Researchers measured Cu2MgSnSe4 (tetragonal, X-ray density) and found that its density is 5.197 g/cm³.